By experiment, one obtains for NaAlSiO4 (high carnegeite, cubic, 1023 K) a density of 2.4 g/cm³.

Measurements on SrO2(H2O)8 (P4/mmm, tetragonal) yield a density of 2 g/cm³.

By experiment, one obtains for Mg2(PO4)F (P21/c, wagnerite, natural mineral, specific gravity) a density of 3.1 g/cm³.

Measurements on Mg(BH4)2 (P42nm, δ) yield a density of 0.99 g/cm³.

Measurements on Lu3Al5O12 (Ia-3d, garnet) yield a density of 6.7 g/cm³.

By experiment, one obtains for Mg3Si2O5(OH)4 (Cm, antigorite) a density of 2.6 g/cm³.

By experiment, one obtains for VB2 (hexagonal, theoretical (X-ray) density) a density of 5.1 g/cm³.

Measurements on AgBr (cubic) yield a density of 6.4 g/cm³.

Measurements on Al2O3 (rhombohedral, theoretical density) yield a density of 4 g/cm³.

By experiment, one obtains for Th2(BO4)(PO4) (monoclinic, calculated from X-ray cell) a density of 7.8 g/cm³.

Measurements on U3O7 (γ) yield a density of 11 g/cm³.

By experiment, one obtains for KBr (673 K) a density of 2.6 g/cm³.

By experiment, one obtains for CuFe2O4 a density of 5.4 g/cm³.

Measurements on Ti0.716Ta0.284 (60 wt% Ta alloy, 298 K) yield a density of 8 g/cm³.

Measurements on Pb9Sb8S21 (semseyite, monoclinic, X-ray density) yield a density of 6 g/cm³.

Measurements on AuCu (P4/mmm, tetra-auricupride) yield a density of 15 g/cm³.

Measurements on HgNH2Cl (298 K) yield a density of 5.4 g/cm³.

Measurements on Li2Mo3O10(H2O)5.7 (directly measured density) yield a density of 2.6 g/cm³.

By experiment, one obtains for TeO2 (paratellurite, 298 K) a density of 6 g/cm³.

Measurements on Ca(UO2)4(AsO4)2(OH)4(H2O)6 (Cmcm, arsenuranylite, calculated from X-ray cell) yield a density of 4.2 g/cm³.

Measurements on Na0.52WO3 (cubic, X-ray density, 521 K) yield a density of 7.2 g/cm³.

Measurements on NaNH2 yield a density of 1.4 g/cm³.

By experiment, one obtains for Al2O3 (ceramic, α, polycrystalline fiber) a density of 3.9 g/cm³.

By experiment, one obtains for Ba3(GaF6)2(H2O) (298 K) a density of 4.1 g/cm³.